Experimental results

U(MoO4)2 (sedovite) | experimental | unit cell a = 3.36 Å, b = 11.08 Å, c = 6.42 Å
Al67Si4.5Cr28.5 (P63/mmc, λ, hexagonal) | experimental | unit cell a = 28.4 Å, c = 12.4 Å
Ir3La7 (P63mc, D10_2) | experimental | unit cell a = 10.23 Å, c = 6.47 Å
Ag47Ga38Yb15 (Im-3, 1/1 approximant, Tsai-type) | experimental | unit cell a = 14.69 Å
Ba(Y0.5Nb0.5)O3 (perovskite) | experimental | unit cell a = 4.2 Å
Cu5.5TlS4 (I4/mmm) | experimental | unit cell a = 3.94 Å, c = 24.18 Å
CuI (β, high-temperature phase) | experimental | unit cell a = 4.31 Å
CoB | experimental | unit cell a = 3.95 Å, b = 5.24 Å, c = 3.04 Å
Sr2MnGaO4.97 (powder, brownmillerite-type) | experimental | unit cell a = 5.4 Å, b = 16.13 Å, c = 5.56 Å
ZnO (hexagonal) | experimental | unit cell a = 3.25 Å, c = 5.2 Å
YBa2Cu3O7 (film, 123, c-axis textured film on (100) MgO) | experimental | unit cell c = 11.69 Å
Mg2GeS4 (orthorhombic) | experimental | unit cell b = 7.43 Å
GeO2 (hexagonal) | experimental | unit cell a = 4.98 Å, c = 5.66 Å
Ho2S3 (δ) | experimental | unit cell c = 10.15 Å
KFeCu6BiO4(SO4)5Cl (P4/ncc, atlasovite) | experimental | unit cell a = 9.86 Å, c = 20.58 Å
FeSb (P63/mmc, NiAs type, precipitate in Fe-8.3 wt% Sb alloy tempered at 600 C) | experimental | unit cell a = 4.09 Å, c = 5.17 Å